Values from experiment

Ge3Bi2Te6 was studied experimentally, and its formation enthalpy equals -234 kJ/mol.

Mn3O4 (hausmannite, 298 K) was studied experimentally, and its formation enthalpy equals -1390 kJ/mol.

CuO (298 K) was studied experimentally, and its formation enthalpy equals -160 kJ/mol.

As measured, UO2(NO3)2(H2O)3 (298.15 K) is found to have a formation enthalpy of -2280 kJ/mol.

As measured, Bi2O3 (P21/c, α, 298 K) is found to have a formation enthalpy of -574 kJ/mol.

As measured, Ag2SO4 (orthorhombic, 298 K) is found to have a formation enthalpy of -717 kJ/mol.

As measured, PtBr2 (298.15 K) is found to have a formation enthalpy of -100 kJ/mol.

As measured, La2(SeO4)3(H2O)5 (298.15 K) is found to have a formation enthalpy of -4560 kJ/mol.

As measured, Zn3(PO4)2(H2O)1 (298 K) is found to have a formation enthalpy of -3210 kJ/mol.

Li3B5O8(OH)2 (I) was studied experimentally, and its formation enthalpy equals -4720 kJ/mol.

H3AsO4 (298 K) was studied experimentally, and its formation enthalpy equals -900 kJ/mol.

As measured, CaO (298 K) is found to have a formation enthalpy of -641 kJ/mol.

HfIr (crystal structure not reported) was studied experimentally, and its formation enthalpy equals -196 kJ/mol.

As measured, Ni(NO3)2(H2O)6 is found to have a formation enthalpy of -2220 kJ/mol.

As measured, SmF3 is found to have a formation enthalpy of -1700 kJ/mol.

CuBr2 was studied experimentally, and its formation enthalpy equals -141 kJ/mol.

As measured, CoSO4(H2O)7 (298 K) is found to have a formation enthalpy of -2990 kJ/mol.

As measured, KAlSi1.81O5.62(H2O)1.69 (merlinoite, 298 K) is found to have a formation enthalpy of -3360 kJ/mol.

U(OH)4 (amorphous, 298 K) was studied experimentally, and its formation enthalpy equals -1670 kJ/mol.

As measured, Fe2Ti is found to have a formation enthalpy of -87 kJ/mol.

As measured, CrO3 (298 K) is found to have a formation enthalpy of -578 kJ/mol.

GaF3 (298 K) was studied experimentally, and its formation enthalpy equals -1160 kJ/mol.

As measured, KHF2 (tetragonal, 298 K) is found to have a formation enthalpy of -920 kJ/mol.

As measured, Na3VO4 (hexagonal, 298 K) is found to have a formation enthalpy of -1760 kJ/mol.